Values from experiment

## NaCu2(SO4)2(OH)(H2O) (natrochalcite)
Experimental results
monoclinic angle β: 112.9 °